Reported measurements

Q: What heat capacity has been measured for Ge28Sb12Se60 (amorphous)?
A: 2260 J/(mol K).

Q: What heat capacity has been measured for RbBr (283 K)?
A: 51 J/(mol K).

Q: What heat capacity has been measured for AgBr (298.15 K)?
A: 55 J/(mol K).

Q: What heat capacity has been measured for Si3N4 (ceramic, sintered, 298 K)?
A: 98 J/(mol K).

Task: give the experimental result for Mg (mean over 0-100 C, 273 to 373 K).
Answer: heat capacity 25 J/(mol K)

Q: What heat capacity has been measured for NaCN (Fm-3m, B1, 298 K)?
A: 69 J/(mol K).

Q: What heat capacity has been measured for Se (polycrystal, grey metallic, 298 K)?
A: 25 J/(mol K).

Task: give the experimental result for PbSe.
Answer: heat capacity 50 J/(mol K)

Q: What heat capacity has been measured for HfO2?
A: 59 J/(mol K).

Task: give the experimental result for Mn (mean over range, 273 to 373 K).
Answer: heat capacity 27 J/(mol K)

Q: What heat capacity has been measured for TiO2 (293 K)?
A: 61 J/(mol K).

Q: What heat capacity has been measured for CaCO3 (calcite, 298 K)?
A: 82 J/(mol K).

Q: What heat capacity has been measured for SiO2 (amorphous, fused quartz)?
A: 45 J/(mol K).

Task: give the experimental result for Pb3O4 (298 K).
Answer: heat capacity 146 J/(mol K)

Task: give the experimental result for Al2O3 (α-corundum, 298.15 K).
Answer: heat capacity 79 J/(mol K)

Task: give the experimental result for Fe (approximate).
Answer: heat capacity 26 J/(mol K)

Q: What heat capacity has been measured for Cr3Si (298 K)?
A: 90 J/(mol K).

Q: What heat capacity has been measured for Ba (bcc)?
A: 28 J/(mol K).

Task: give the experimental result for BaCl2(H2O) (298.15 K).
Answer: heat capacity 118 J/(mol K)

Q: What heat capacity has been measured for Pt?
A: 27 J/(mol K).

Task: give the experimental result for Be (mean specific heat).
Answer: heat capacity 17 J/(mol K)

Q: What heat capacity has been measured for FeS2 (marcasite, 298 K)?
A: 62 J/(mol K).

Q: What heat capacity has been measured for TiCl3 (298 K)?
A: 97 J/(mol K).

Q: What heat capacity has been measured for Mg (273 to 373 K)?
A: 25 J/(mol K).